| formula | linear thermal expansion coefficient [10⁻⁶/K], experimental |
|---|---|
| SiC (ceramic, sintered, density 3.15 g/cm3, 293 to 1273 K) | 4.7 |
| Mg (773 K) | 35 |
| UO2 (Fm-3m, fluorite, 298 to 773 K) | 8.5 |
| In (in the basal plane, 300 K) | 54 |
| Ta2AlC (along a) | 9.2 |
| Mg (hcp, 293 to 373 K) | 25 |
| Al2O3 (polycrystal, 273 to 1300 K) | 8.2 |
| ZrW1.5Mo0.5O8 (sintered at 1080 C for 6 h, 303 to 873 K) | -7.1 |